MgF2 (at 546 nm, in the basal plane, 293 K) by measurement -> refractive index 1.3786
BaB2O4 (in the basal plane) by measurement -> refractive index 1.6551
Si (at 633 nm) by measurement -> refractive index 3.87
SiO2 (at 200 nm, quartz, in the basal plane) by measurement -> refractive index 1.65